Measured properties

| formula | monoclinic angle β [°], experimental |
|---|---|
| Al2Si2O5(OH)4 (metahalloysite) | 100.2 |
| SbI3 (monoclinic) | 109.93 |
| AlCs6Sb3 | 100.95 |
| Li4ZnTeO6 (monoclinic) | 110.87 |
| OsO4 (I12/a1 setting, transformed from C12/c) | 117.9 |
| Ca5(PO4)3Cl (chlorapatite, monoclinic) | 120 |
| FeSiO3 (clinoferrosilite, 298 K) | 108.43 |
| Pd3Pb2S2 (laflammeite, monoclinic, natural mineral) | 134.38 |